Laboratory data

In the laboratory, CsHgCl3 (deformed perovskite, for Hg-Cl) shows a bond length of 2.29 Å.

In the laboratory, SiO2 (quartz, for Si-O) shows a bond length of 1.6 Å.

In the laboratory, MgSiO3 (pyroxene, average, 4-coordinated Si, for Si-O) shows a bond length of 1.64 Å.

In the laboratory, VAs (MnP type, for V-As) shows a bond length of 2.543 Å.

According to lab measurements, Ti (for Ti-Ti) has a bond length of 2.93 Å.

In the laboratory, Fe2SiO4 (olivine, shortest, M(2)-O(3), for Fe-O) shows a bond length of 2.069 Å.

In the laboratory, Ca5(PO4)3F (apatite, Ca(2)-O(3), shortest listed Ca(2)-O bond, for Ca-O) shows a bond length of 2.344 Å.

According to lab measurements, Cu5FeS4 (bornite, shortest of several, for Fe-S) has a bond length of 2.2 Å.

In the laboratory, Cs3O (P63/mcm, hexagonal, for Cs-O, 298 K) shows a bond length of 2.89 Å.

In the laboratory, Zr (P63/mmc, hexagonal, shorter of two neighbour distances, for Zr-Zr) shows a bond length of 3.18 Å.

In the laboratory, CaMgSi2O6 (C2/c, diopside, mean, for Si-O) shows a bond length of 1.64 Å.

According to lab measurements, V4C3 (R-3m, ζ, for V-C) has a bond length of 2.02 Å.

According to lab measurements, CrO3 (shortest, terminal O(3), no thermal correction, for Cr-O) has a bond length of 1.576 Å.

In the laboratory, AgBr (for Ag-Br) shows a bond length of 2.88 Å.

According to lab measurements, ErBa2Cu3O6.99 (Pmmm, orthorhombic, Cu(1)-O(1), chain Cu to apical O, for Cu-O) has a bond length of 1.859 Å.

According to lab measurements, Ni3Se4 (C2/m, for Ni-Se) has a bond length of 2.47 Å.

In the laboratory, Zn (P63/mmc, hcp, shorter of two near distances, for Zn-Zn, 298 K) shows a bond length of 2.66 Å.

In the laboratory, Am (α, La type, for Am-Am, 293 K) shows a bond length of 3.4505 Å.

In the laboratory, FeP2 (Pnnm, marcasite type, shorter of two Fe-P distances, for Fe-P) shows a bond length of 2.24 Å.

In the laboratory, BaAl2Se4 (P4/nnc, for Al-Se) shows a bond length of 2.38 Å.

According to lab measurements, KMnCl3(H2O)2 (for Mn-O) has a bond length of 2.18 Å.

According to lab measurements, BaZnO2 (P3121, hexagonal, distorted low-quartz type, for Ba-O) has a bond length of 2.64 Å.

In the laboratory, (NSCl)3 (within trimeric ring molecule, for S-Cl) shows a bond length of 2.15 Å.

According to lab measurements, Bi (rhombohedral, 3 nearest neighbours, for Bi-Bi) has a bond length of 3.09 Å.